Task: give the experimental result for Pb(VO3)2.
Answer: unit cell a = 9.77 Å, b = 3.68 Å, c = 12.71 Å

Task: give the experimental result for SrFe0.975S0.025O3 (Pm-3m, powder, cubic perovskite, oxygen-deficient (3-delta, delta not given), prepared in air, some carbonate present).
Answer: unit cell a = 3.87 Å

Q: What unit cell has been measured for V2C (hcp (L'3 type), carbon-rich limit, 33.3 at.% C)?
A: a = 2.91 Å.

Task: give the experimental result for Li5GeP3 (Fm-3m, fluorite type).
Answer: unit cell a = 5.89 Å

Q: What unit cell has been measured for SeOF2NbF5 (orthorhombic)?
A: a = 8.02 Å, b = 7.13 Å, c = 11.09 Å.

Q: What unit cell has been measured for CsCrCl3 (α, hexagonal perovskite, 295 K)?
A: a = 7.26 Å, c = 6.24 Å.

Q: What unit cell has been measured for Mn58Ga42 (P4/mmm, film, L1_0, MBE film on GaN (0001))?
A: a = 3.89 Å, c = 3.7 Å.

Q: What unit cell has been measured for K3Cr2Cl9 (hexagonal cell)?
A: a = 6.84 Å.

Task: give the experimental result for FeTe0.5Se0.5 (P4/nmm, polycrystal, tetragonal, 300 K).
Answer: unit cell a = 3.79 Å, c = 6.02 Å

Q: What unit cell has been measured for Pb3As4S9 (baumhauerite, monoclinic)?
A: a = 22.8 Å, b = 8.34 Å, c = 7.9 Å.

Task: give the experimental result for PbFe2(AsO4)2(OH)2 (carminite).
Answer: unit cell a = 12.25 Å, b = 16.52 Å, c = 7.64 Å

Q: What unit cell has been measured for Cu2(AsO4)(OH) (olivenite)?
A: a = 8.18 Å, b = 8.56 Å.

Q: What unit cell has been measured for Ca10(SiO4)3(SO4)3F2 (fluorellestadite, 773 K)?
A: a = 9.51 Å, c = 6.98 Å.

Q: What unit cell has been measured for Cu2Ca2Si3O10(H2O)2 (kinoite)?
A: a = 6.99 Å, b = 12.89 Å, c = 5.65 Å.

Task: give the experimental result for Ti3AlN (orthorhombic, nitrogen-deficient, low-temperature form, approximate).
Answer: unit cell a = 3.06 Å, b = 10.75 Å, c = 8.46 Å

Task: give the experimental result for NiAl2O4 (Fd-3m, powder, spinel, in two-phase Ni/Al oxide calcined at 1173 K).
Answer: unit cell a = 8.05 Å